{"formula": "NbTi", "source": "measured", "superconducting temperature [K]": 8.5}
{"formula": "Bi2Sr2CaCu2O8 (film, Bi-2212, biaxially textured electrodeposited film on Ag-coated LaAlO3)", "source": "measured", "superconducting temperature [K]": 79}